Table 8. Band gap of some solids
Material	E_g (eV)
Cs2BiAgCl6	2.77
AgIn(WO4)2	3.12
Ag2ZnGeS4	2.5
AgTlS2	1.1